Values from experiment

formula, source, linear thermal expansion coefficient [10⁻⁶/K]
"Al5BO9 (ceramic, along a, 777 to 1473 K)", experimental, 4.4
"Si3N4 (ceramic, 70 to 300 K)", experimental, 0.6
"Al2O3 (ceramic, 99.5% purity, 3.9 g/cm3)", experimental, 8.2
CsBr (283 K), experimental, 47.1
NaBr (223 K), experimental, 39.6
"ZrC (ceramic, mean up to the stated temperature)", experimental, 6.6
"SiO2 (amorphous, fused silica, high-grade fused quartz, 99.5% SiO2, 273 to 1273 K)", experimental, 0.5
"GaAs (F-43m, sphalerite, 300 K)", experimental, 5.4
"NaI (Fm-3m, NaCl structure, 100 K)", experimental, 34.8
"Ni0.645Pd0.355 (well-annealed alloy, 50 wt% Ni, 600 K)", experimental, 16.8
"HfN (Fm-3m, cubic B1, 273 to 1273 K)", experimental, 6.9
"Mg2Al4Si5O18 (cordierite, 293 to 1273 K)", experimental, 2.5
Al3Ti, experimental, 13.5
Si (average value), experimental, 2.8
"Al (polycrystal, approximate mean value)", experimental, 25
"Th (Fm-3m, α (fcc), 293 to 473 K)", experimental, 11
"ZrN (ceramic, mean up to the stated temperature)", experimental, 6.13
"In (in the basal plane, 100 K)", experimental, 28
W2C (273 to 1473 K), experimental, 3.84
"LaGe (below polymorphic transformation, 423 to 703 K)", experimental, 7.2
"Fe82B18 (amorphous, at Curie temperature, stress relieved at 620 K, 590 K)", experimental, 2
"LaBa0.5Sr0.25Ca0.25Co2O5 (ceramic, A-site ordered double perovskite, tetragonal, oxygen content 5+delta, 303 to 623 K)", experimental, 16.7
"Gd (along c, 800 K)", experimental, 13
"AgGaS2 (I-42d, powder, chalcopyrite, along a, 667 K)", experimental, 14.6